## Rh (face-centered cubic)
Lab-measured results
shear modulus: 147 GPa

## Ge (single-crystal shear modulus equal to (C11-C12)/2, not polycrystal average, 300 K)
Lab-measured results
shear modulus: 40 GPa

## UO2
Lab-measured results
shear modulus: 94 GPa

## Be (polycrystal)
Lab-measured results
shear modulus: 150 GPa

## MgCaSrYbZn (amorphous)
Lab-measured results
shear modulus: 8.9 GPa

## Ho (P63/mmc, hcp, 300 K)
Lab-measured results
shear modulus: 26 GPa

## Rh (fcc, 293 K)
Lab-measured results
shear modulus: 150 GPa

## Ni (polycrystal, commercial purity)
Lab-measured results
shear modulus: 74 GPa

## Ag (fcc, 293 K)
Lab-measured results
shear modulus: 26 GPa

## Zr (polycrystal, annealed high-purity rod, 293 K)
Lab-measured results
shear modulus: 35 GPa

## Fe (Im-3m, bcc)
Lab-measured results
shear modulus: 81 GPa

## Cd (angle as printed, along 90°)
Lab-measured results
shear modulus: 25 GPa

## Zn (torsion modulus, rod axis along given direction, in the basal plane)
Lab-measured results
shear modulus: 49 GPa

## Al (commercial purity, 99.0% Al)
Lab-measured results
shear modulus: 24 GPa

## Zn
Lab-measured results
shear modulus: 39 GPa

## Mg1.74Fe0.26SiO4 (Imma, wadsleyite)
Lab-measured results
shear modulus: 108 GPa